compound, source, magnetic order
"TbAs (Fm-3m, type II, moments parallel to k)", experimental, antiferromagnetic
SmN (film), experimental, ferromagnetic
"Mn0.73Ni0.27 (γ, cubic)", experimental, antiferromagnetic
"HoCu2Si2 (I4/mmm, ThCr2Si2 type)", experimental, antiferromagnetic
FeWO4 (wolframite), experimental, antiferromagnetic
"Ca2FeMnO5 (Pnma, brownmillerite, G-type)", experimental, antiferromagnetic
"CeRh2Si2 (I4/mmm, ThCr2Si2 type)", experimental, antiferromagnetic
Y2Co14B0.5C0.5, experimental, ferromagnetic
"CrUO4 (Pbcn, orthorhombic Pbcn)", experimental, antiferromagnetic
"Mn3Rh (Pm-3m, Cu3Au type, triangular non-collinear)", experimental, antiferromagnetic
Eu3O4, experimental, antiferromagnetic
"EuC6 (frustrated triangular spin lattice, low field)", experimental, antiferromagnetic